By experiment, one obtains for Na2B4O7(H2O)5 (tincalconite) a heat capacity of 384 J/(mol K).

Measurements on Cu (at 0 or 20 C, rounded) yield a heat capacity of 24.1 J/(mol K).